Reported measurements

In the laboratory, ZnO (P63mc, wurtzite, bulk) shows an optical gap of 3.37 eV. According to lab measurements, ZnO (direct, melt-grown, annealed in air at 1000 C, possibly lowered by excitonic absorption, optical absorption, 298 K) has an optical gap of 3.18 eV. In the laboratory, NiO (film, nonstoichiometric p-type NiOx, spin-coated sol-gel, direct-gap extrapolation, ellipsometry) shows an optical gap of 3.6 eV. According to lab measurements, Al0.40In0.60N (film, apparent gap, high residual carrier concentration, optical transmittance, 298 K) has an optical gap of 2.3 eV. According to lab measurements, LiNbO3 (film, direct transitions, as-grown sputtered film, optical absorption) has an optical gap of 4.2 eV. In the laboratory, La0.8Ca0.2Cr0.9Co0.1O3 (direct, (αhν)^2 plot, UV-vis absorption) shows an optical gap of 2.45 eV. In the laboratory, Gd2.4Lu0.6Al5O12 (Ia-3d, garnet, UV/vis absorption) shows an optical gap of 6.07 eV. According to lab measurements, Ag2Cu2O3 (film, direct, RF magnetron sputtered film) has an optical gap of 2.2 eV. According to lab measurements, LaMnO3 (distorted perovskite, approximate value) has an optical gap of 1.0 eV. According to lab measurements, Gd2SnSe5 has an optical gap of 1.7 eV. According to lab measurements, Si (0 K) has an optical gap of 1.21 eV. According to lab measurements, As2Se1.2Te1.8 (amorphous, absorption band edge) has an optical gap of 0.9 eV.